{"formula": "LiNH2 (tetragonal)", "source": "experimental", "formation enthalpy [kJ/mol]": -180}
{"formula": "LiH (298 K)", "source": "experimental", "formation enthalpy [kJ/mol]": -90.56}
{"formula": "IrO2 (298 K)", "source": "experimental", "formation enthalpy [kJ/mol]": -241.5}
{"formula": "ZnS (cubic (α))", "source": "experimental", "formation enthalpy [kJ/mol]": -209}
{"formula": "CrI2 (298 K)", "source": "experimental", "formation enthalpy [kJ/mol]": -156.9}
{"formula": "Ca(ClO4)2(H2O)4", "source": "experimental", "formation enthalpy [kJ/mol]": -1949}
{"formula": "PbMoO4 (tetragonal)", "source": "experimental", "formation enthalpy [kJ/mol]": -1049}
{"formula": "Fe2O3 (R-3c, haematite, 298.15 K)", "source": "experimental", "formation enthalpy [kJ/mol]": -824.2}
{"formula": "(NH4)3ZrF7 (cubic)", "source": "experimental", "formation enthalpy [kJ/mol]": -3365}
{"formula": "GaSe", "source": "experimental", "formation enthalpy [kJ/mol]": -161.2}
{"formula": "SnCl2 (marked uncertain, 298 K)", "source": "experimental", "formation enthalpy [kJ/mol]": -325.1}
{"formula": "MgAlPO5", "source": "experimental", "formation enthalpy [kJ/mol]": -2394}
{"formula": "Mg(NO3)2 (298 K)", "source": "experimental", "formation enthalpy [kJ/mol]": -791}
{"formula": "Be(OH)2 (α, 298 K)", "source": "experimental", "formation enthalpy [kJ/mol]": -907.1}
{"formula": "TiNi3 (298 K)", "source": "experimental", "formation enthalpy [kJ/mol]": -138.8}
{"formula": "CaSO4 (from sum of reaction enthalpies)", "source": "experimental", "formation enthalpy [kJ/mol]": -1433.6}